Experimental results

- Al2O3 (ceramic, 99.7% purity, sintered, density 3.9 g/cm3): Young's modulus (experimental) 350 GPa
- Cu50Zr50 (amorphous, bulk metallic glass, compression test): Young's modulus (experimental) 92.3 GPa
- Mg (typical value): Young's modulus (experimental) 45 GPa
- SiC (ceramic, typical value, density 2.85 g/cm3, not fully dense): Young's modulus (experimental) 430 GPa
- FeAl (Pm-3m, B2): Young's modulus (experimental) 259 GPa
- Ir (fcc): Young's modulus (experimental) 530 GPa
- Al (polycrystal, average value, also for its alloys): Young's modulus (experimental) 69 GPa
- W (polycrystal): Young's modulus (experimental) 389.32 GPa
- SiC (1473 K): Young's modulus (experimental) 355 GPa
- SiC (F-43m, film, 3C): Young's modulus (experimental) 394 GPa
- Cu3Sn: Young's modulus (experimental) 134 GPa
- Mo (bcc): Young's modulus (experimental) 350 GPa
- Mg (polycrystal, average value, also for its alloys): Young's modulus (experimental) 44.8 GPa
- B (fibre or wire): Young's modulus (experimental) 420 GPa
- Au (273 K): Young's modulus (experimental) 78.99 GPa
- TiAl (γ, ordered tetragonal): Young's modulus (experimental) 175.6 GPa
- Be (polycrystal, 298 K): Young's modulus (experimental) 293 GPa
- Cu (polycrystal, 298 K): Young's modulus (experimental) 122.4 GPa
- Ti (polycrystal, commercially pure, typical value): Young's modulus (experimental) 105 GPa
- SiC (ceramic, β, sintered, 94% dense, 298 K): Young's modulus (experimental) 378 GPa
- PbTe (polycrystal, n-type, hot extruded): Young's modulus (experimental) 59 GPa
- Ti (in tension): Young's modulus (experimental) 107 GPa
- Cu (Fm-3m, fcc, Hill average from measured single-crystal constants, 298 K): Young's modulus (experimental) 126.7 GPa
- Be (811 K): Young's modulus (experimental) 268 GPa
- Al87Rh8.7Ce4.3 (amorphous): Young's modulus (experimental) 63 GPa
- Th: Young's modulus (experimental) 78 GPa
- Ca0.5Sr0.5Zr4P6O24 (ceramic): Young's modulus (experimental) 70 GPa
- TiB2: Young's modulus (experimental) 550 GPa
- SiC (fiber): Young's modulus (experimental) 400 GPa
- NaCl (Fm-3m, rock salt, along [100]): Young's modulus (experimental) 41.1 GPa
- Ni: Young's modulus (experimental) 177 GPa
- SiO2 (amorphous, fused quartz): Young's modulus (experimental) 73 GPa